For K₂Au₂SnS₄, Eg = 2.78 eV. AuAl is metallic, so its band gap is 0 eV. AuGa is metallic, so its band gap is 0 eV. The conduction band of Tl₂Au₄S₃ lies 1.63 eV above its valence band. AuSn₂ is a metal, with no band gap. UAu₂In is a metallic conductor, and has no band gap.